Experiment gives (NH4)2Cr2O7 (monoclinic, 298 K) a formation enthalpy of -1808 kJ/mol.

Experiment gives VSi2 (hexagonal, 298 K) a formation enthalpy of -122.2 kJ/mol.

Experiment gives LaI3 (orthorhombic) a formation enthalpy of -700 kJ/mol.

Experiment gives CuSO4(H2O)3 (monoclinic, 298 K) a formation enthalpy of -1681.1 kJ/mol.

Experiments find that BaCl2 has a formation enthalpy of -858.6 kJ/mol.

Experiment gives FeS2 (298 K) a formation enthalpy of -177.9 kJ/mol.

Experiment gives BaS (298.15 K) a formation enthalpy of -460.2 kJ/mol.

Experiments find that ZnTe (298 K) has a formation enthalpy of -119.3 kJ/mol.

Experiment gives Mg3(AsO4)2 (298 K) a formation enthalpy of -3092.8 kJ/mol.

Experiment gives NbO (cubic, 298 K) a formation enthalpy of -415 kJ/mol.

Experiments find that Fe3W2 has a formation enthalpy of -31.4 kJ/mol.

Experiment gives KAlSi2O6 (leucite, 298 K) a formation enthalpy of -2942 kJ/mol.

Experiment gives TaCl5 (298 K) a formation enthalpy of -857 kJ/mol.

Experiments find that Ca2Al2O5(H2O)8 (298 K) has a formation enthalpy of -5401.5 kJ/mol.

Experiments find that SrSeO4 (P21/c, 298 K) has a formation enthalpy of -1143 kJ/mol.

Experiment gives NpO2 (298.15 K) a formation enthalpy of -1074 kJ/mol.

Experiments find that Ca4Al2O7(H2O)13 (298 K) has a formation enthalpy of -8307 kJ/mol.

Experiment gives TeO3 (298 K) a formation enthalpy of -348 kJ/mol.

Experiment gives Y2(WO4)3 a formation enthalpy of -4740 kJ/mol.

Experiment gives BeI2 a formation enthalpy of -192.6 kJ/mol.

Experiments find that CaFeSi2O6 (C2/c, hedenbergite, 298 K) has a formation enthalpy of -2838.8 kJ/mol.

Experiment gives LaCl3 (hexagonal) a formation enthalpy of -1071 kJ/mol.

Experiments find that CaSO4 (298 K) has a formation enthalpy of -1434.5 kJ/mol.

Experiments find that TaC0.936 (298 K) has a formation enthalpy of -144.1 kJ/mol.